Experimental results

In the laboratory, Ru (polycrystal, 896 K) shows a linear thermal expansion coefficient of 8 10⁻⁶/K.

According to lab measurements, CeO2 (Fm-3m, fluorite, average lattice expansion, along a) has a linear thermal expansion coefficient of 11.83 10⁻⁶/K.

In the laboratory, Cu (oxygen-free copper, 293 K) shows a linear thermal expansion coefficient of 16.7 10⁻⁶/K.

In the laboratory, Sr (fcc, 293 K) shows a linear thermal expansion coefficient of 22.5 10⁻⁶/K.

In the laboratory, CoAl2O4 (spinel, listed for 800 °C) shows a linear thermal expansion coefficient of 8.7 10⁻⁶/K.

According to lab measurements, SiO2 (amorphous, fused silica, 273 to 573 K) has a linear thermal expansion coefficient of 0.558 10⁻⁶/K.

According to lab measurements, U (293 to 773 K) has a linear thermal expansion coefficient of 18.4 10⁻⁶/K.

According to lab measurements, Fe3O4 (magnetite) has a linear thermal expansion coefficient of 7 10⁻⁶/K.

In the laboratory, Al2O3 (along c, 703 K) shows a linear thermal expansion coefficient of 9.3 10⁻⁶/K.

According to lab measurements, Al2O3 (ceramic, α, indicative value) has a linear thermal expansion coefficient of 8.5 10⁻⁶/K.

According to lab measurements, Y2C3 (373 to 1173 K) has a linear thermal expansion coefficient of 10.3 10⁻⁶/K.

According to lab measurements, Al2SiO5 (sillimanite, along a, 298 to 1273 K) has a linear thermal expansion coefficient of 2.08 10⁻⁶/K.

In the laboratory, Pd (600 K) shows a linear thermal expansion coefficient of 13.1 10⁻⁶/K.

According to lab measurements, BeO (ceramic, 291 to 1255 K) has a linear thermal expansion coefficient of 8.82 10⁻⁶/K.

According to lab measurements, AlN (297 to 1623 K) has a linear thermal expansion coefficient of 6.08 10⁻⁶/K.

According to lab measurements, AgCuSe (orthorhombic, along c, 295 to 373 K) has a linear thermal expansion coefficient of -6.14 10⁻⁶/K.